As measured, La0.67Ba0.33Mn0.97Ni0.03O3 (ceramic, orthorhombic perovskite) is found to have a unit cell of a = 5.513 Å, b = 7.801 Å, c = 5.532 Å.
Fe0.3024Zn0.6976 (I-43m, Gamma (γ-brass)) was studied experimentally, and its unit cell equals a = 8.974 Å.
KLi3Sn2Si12O30 (P6/mcc, brannockite) was studied experimentally, and its unit cell equals a = 10.02 Å, c = 14.25 Å.
As measured, TlSr2CaCu2O7 (powder) is found to have a unit cell of a = 3.786 Å, c = 12.104 Å.
SmMn2 (P63/mmc, MgZn2 type (C14)) was studied experimentally, and its unit cell equals a = 5.511 Å, c = 8.976 Å.
As measured, ZnO (P63mc, film, wurtzite, spray pyrolysis on glass at 400 C) is found to have a unit cell of a = 3.24 Å, c = 5.201 Å.
As measured, FeAl2(PO4)2(OH)3(H2O)5 (ferrivauxite) is found to have a unit cell of a = 9.198 Å, b = 11.607 Å, c = 6.112 Å.
Sb2O5(H2O)3.51 (powder, crystalline antimonic acid (cubic), dried at room temperature) was studied experimentally, and its unit cell equals a = 10.387 Å.
As measured, KAlSi3O8 (triclinic, intermediate structural state (gamma 88.86 deg), K-exchanged synthetic albite) is found to have a unit cell of a = 8.602 Å, b = 12.995 Å, c = 7.205 Å.
As measured, FeS2 (Pa-3, pyrite) is found to have a unit cell of a = 5.405 Å.
As measured, Sr3Ir2O7 (I4/mmm, tetragonal, earlier tetragonal refinement) is found to have a unit cell of a = 3.896 Å, c = 20.879 Å.
MnTa2O6 (columbite) was studied experimentally, and its unit cell equals c = 5.097 Å.
TlYSe2 (R-3m, α-NaFeO2 type) was studied experimentally, and its unit cell equals a = 4.2 Å, c = 23.26 Å.
Yb5Ga2Sb6 (orthorhombic) was studied experimentally, and its unit cell equals a = 7.277 Å.
RbCN (pyrite-like) was studied experimentally, and its unit cell equals a = 6.82 Å.
Ag2S (Im-3m, argentite, high-temperature cubic form, stable above 179 C) was studied experimentally, and its unit cell equals a = 4.89 Å.